compound, source, elastic constant C46 [GPa]
"Na0.47Ca0.53Al1.53Si2.47O8 (plagioclase, twinned natural crystal, treated as monoclinic)", measured, -1.6